formula & method & refractive index \\
\hline
LiNO3 (at 589 nm, in the basal plane) & experiment & 1.735 \\
LiNbO3 (at 3.189e+06 nm, microwave, at 94 GHz, along c) & experiment & 5.2 \\
K2PtF6 (middle principal value) & experiment & 1.532 \\
YAlO3 (orthorhombic perovskite, Pbnm, laser-doped, along a) & experiment & 1.932 \\
Gd2(MoO4)3 (at 1064.2 nm, orthorhombic, greatest principal value) & experiment & 1.8637 \\
BaSO4 (at 589 nm, barite) & experiment & 1.64 \\
Na2HPO4(H2O)7 (at 671 nm, monoclinic, least principal value) & experiment & 1.4382 \\
Ag (at 1000 nm) & experiment & 0.25 \\